Values from experiment

As measured, CuInSe2 (I-42d, film, chalcopyrite, direct, In-rich polycrystalline film) is found to have a band gap of 1.02 eV.
ZnSnAs2 (I-42d, chalcopyrite, conduction minimum at Gamma) was studied experimentally, and its band gap equals 0.73 eV.
ZnS was studied experimentally, and its band gap equals 3.85 eV.
PbSe (rock salt, direct, 300 K) was studied experimentally, and its band gap equals 0.29 eV.
As measured, Cr2O3 (R-3c, eskolaite (corundum type), approximate value) is found to have a band gap of 3.0 eV.
GaN (direct) was studied experimentally, and its band gap equals 3.41 eV.
Li2BaSnS4 (tetragonal) was studied experimentally, and its band gap equals 3.07 eV.
CdTe was studied experimentally, and its band gap equals 1.61 eV.
GaAs (direct, Varshni fit extrapolated to 0 K, photoreflectance, 0 K) was studied experimentally, and its band gap equals 1.51 eV.
Sb2S3 (orthorhombic) was studied experimentally, and its band gap equals 1.55 eV.
C (Fd-3m, diamond, CVD diamond) was studied experimentally, and its band gap equals 5.47 eV.
AlN (P63mc, wurtzite, high purity, 300 K) was studied experimentally, and its band gap equals 5.9 eV.